formula & method & elastic constant C56 [GPa] \\
\hline
NaAlSi3O8 (low albite, triclinic; x2 parallel to b, x1 perpendicular to b and c) & experiment & 0.5 \\